Measured properties

Experiment gives TmH2 a formation enthalpy of -224 kJ/mol.
Experiments find that KF(H2O)2 (Pmc21, orthorhombic, 298 K) has a formation enthalpy of -1159 kJ/mol.
Experiment gives Ga2O3 (298 K) a formation enthalpy of -1083.5 kJ/mol.
Experiment gives Zn3(PO4)2(H2O)2 (298 K) a formation enthalpy of -3516.3 kJ/mol.
Experiments find that CaCl2 (298.15 K) has a formation enthalpy of -794.6 kJ/mol.
Experiment gives CaMgSi2O6 (C2/c, diopside, 298 K) a formation enthalpy of -3201.5 kJ/mol.
Experiments find that MnCl2 (CdCl2 type, 298 K) has a formation enthalpy of -482 kJ/mol.
Experiments find that ZrO2 has a formation enthalpy of -1079.3 kJ/mol.
Experiment gives CsBr (298.15 K) a formation enthalpy of -405.6 kJ/mol.
Experiment gives CaWO4 (I41/a, scheelite, 298.15 K) a formation enthalpy of -1645.2 kJ/mol.
Experiment gives BeAl2O4 (chrysoberyl, 298 K) a formation enthalpy of -2298.5 kJ/mol.
Experiments find that UB2 (hexagonal) has a formation enthalpy of -164 kJ/mol.
Experiment gives FeTiO3 (298 K) a formation enthalpy of -1246.4 kJ/mol.
Experiment gives CoSO4 (orthorhombic, 298 K) a formation enthalpy of -868.2 kJ/mol.
Experiments find that CuF2 has a formation enthalpy of -533 kJ/mol.
Experiment gives FeAl2O4 (cubic) a formation enthalpy of -1975 kJ/mol.
Experiments find that Ca9.55(PO4)4.78(CO3)1.22F2.32 (apatite, 298.15 K) has a formation enthalpy of -12852 kJ/mol.
Experiment gives Re2N (298 K) a formation enthalpy of 4.1 kJ/mol.
Experiment gives Ag3PO4 (cubic, 298 K) a formation enthalpy of -990 kJ/mol.
Experiments find that Ag5Zn8 (298 K) has a formation enthalpy of -103 kJ/mol.
Experiment gives YbBr3 (298 K) a formation enthalpy of -775 kJ/mol.
Experiment gives Cu4As2Se5 (298 K) a formation enthalpy of -227.9 kJ/mol.
Experiments find that Ca2SiO4 (Ca-olivine, 298.15 K) has a formation enthalpy of -2316.5 kJ/mol.
Experiments find that GaSb (298 K) has a formation enthalpy of -41.84 kJ/mol.
Experiment gives Ba(IO3)2(H2O) (monoclinic) a formation enthalpy of -1296 kJ/mol.
Experiment gives P2O5 (293 K) a formation enthalpy of -1530 kJ/mol.
Experiments find that CdAl2O4 (298 K) has a formation enthalpy of -1919 kJ/mol.
Experiments find that SnSe has a formation enthalpy of -88.6 kJ/mol.
Experiment gives CoS (298 K) a formation enthalpy of -80.8 kJ/mol.
Experiment gives RbClO3 (298 K) a formation enthalpy of -392.5 kJ/mol.
Experiment gives Li2O2 (hexagonal, 298 K) a formation enthalpy of -633.9 kJ/mol.
Experiment gives CrN (298 K) a formation enthalpy of -117 kJ/mol.